{"formula": "Ni3C (298 K)", "source": "measured", "formation enthalpy [kJ/mol]": 38}
{"formula": "BaPtCl6 (298 K)", "source": "measured", "formation enthalpy [kJ/mol]": -1180}
{"formula": "Ag2S (alpha, 298 K)", "source": "measured", "formation enthalpy [kJ/mol]": -32}
{"formula": "FeS (298 K)", "source": "measured", "formation enthalpy [kJ/mol]": -100}
{"formula": "Cu2SO4 (298.15 K)", "source": "measured", "formation enthalpy [kJ/mol]": -748}
{"formula": "WCl3O", "source": "measured", "formation enthalpy [kJ/mol]": -694}
{"formula": "S (monoclinic, relative to orthorhombic sulfur, 298 K)", "source": "measured", "formation enthalpy [kJ/mol]": 0.36}
{"formula": "Mn3(PO4)2 (298 K)", "source": "measured", "formation enthalpy [kJ/mol]": -3120}
{"formula": "As2S3 (monoclinic, 298.15 K)", "source": "measured", "formation enthalpy [kJ/mol]": -96}
{"formula": "AuSn (NiAs type, 298 K)", "source": "measured", "formation enthalpy [kJ/mol]": -30}
{"formula": "ThO2 (Fm-3m, thorianite, 298.15 K)", "source": "measured", "formation enthalpy [kJ/mol]": -1230}
{"formula": "Ho(NO3)3(H2O)6 (hexahydrate)", "source": "measured", "formation enthalpy [kJ/mol]": -3030}